Measured properties

composition	Debye temperature (lab-measured) [K]
(ZrO2)0.835(Y2O3)0.165 (Fm-3m, fluorite, Hill average from single-crystal constants, elastic, 298 K)	570
Fe (Im-3m, bcc, calorimetric, 293 K)	400
Al (Fm-3m, fcc, low-temperature limit (T to 0 K), calorimetric)	430
In (limit at 0 K, elastic)	111
Ge (low-temperature limit T to 0, calorimetric)	371
Al (calorimetric)	380
Ar (solid, Debye-Waller temperature, diffraction, 10 K)	83
Ba0.6K0.4BiO3 (Pm-3m, polycrystal, cubic perovskite, low-temperature limit from T^3 term, calorimetric)	324
Au (fit where Cv is about half the Dulong-Petit value, calorimetric)	170
La (double hcp (α), 298 K)	135
HfV2 (Laves)	187
Li2WO4 (powder, effective value from W recoil-free fraction, 77 to 470 K)	172